formula, source, density [g/cm³]
"Na0.8Ca0.2Al1.2Si2.8O8 (oligoclase, from specific gravity)", measured, 2.6
ScH2, measured, 2.9
"NbN (Fm-3m, rock-salt (B1), theoretical density from lattice constant)", measured, 8.5
"Bi0.9Tm0.1FeO3 (ceramic, rhombohedral perovskite, X-ray density, nominal composition)", measured, 8.3
"NdN (cubic, 298 K)", measured, 7.7
"Ni2Si (P63/m, hexagonal)", measured, 7.9
"Pu2S3 (cubic, theoretical density)", measured, 8.4
SnO2 (cassiterite), measured, 7
"Tb (P63/mmc, hcp)", measured, 8.2
"Pd3Sn2 (P63/mmc, stannopalladinite, X-ray density)", measured, 9.8
"Al (polycrystal, cold-drawn wire, whole, 298 K)", measured, 2.7
"Mg0.9849Li0.0151 (hexagonal, 298 K)", measured, 1.7
"HoN (cubic, theoretical density)", measured, 10
MnCO3(H2O) (277 K), measured, 3.1
"Cu2SO5 (dolerophanite, specific gravity)", measured, 4.2
"Al5(SO4)(PO4)(OH)10(H2O)8 (hotsonite, measured specific gravity)", measured, 2.1
KMgV5O14(H2O)8 (hummerite), measured, 2.5
"Os (hexagonal, 293 K)", measured, 23
"Co0.734Ta0.266 (P63/mmc, γ-Co2Ta, MgNi2 type, X-ray density, Co-rich, 52.7 wt% Ta)", measured, 12
"MoO3 (Pnma, molybdite, 299 K)", measured, 4.7
"Sn (α, gray, cubic, 293 K)", measured, 5.8
"W (bcc, drawn wire)", measured, 19
"ZnGaTe2 (tetragonal, calculated from X-ray cell)", measured, 6
"V7S8 (P3221, eliopoulosite, from X-ray cell and empirical formula with minor Ni, Fe, Co, Mo)", measured, 4.5